Values from experiment

PbSeO3 (298.15 K) by measurement -> standard entropy 166.09 J/(mol K)
HgO (298 K) by measurement -> standard entropy 70.34 J/(mol K)
CuSO4(H2O)3 (Cc, bonattite, 298.15 K) by measurement -> standard entropy 221.3 J/(mol K)
K2S2O8 (298 K) by measurement -> standard entropy 278.7 J/(mol K)
BeSO4 (298.15 K) by measurement -> standard entropy 77.9 J/(mol K)
P (red, V, 298 K) by measurement -> standard entropy 22.85 J/(mol K)
Zn(OH)2 (orthorhombic) by measurement -> standard entropy 75 J/(mol K)
CrO3 (Ama2, 298 K) by measurement -> standard entropy 72 J/(mol K)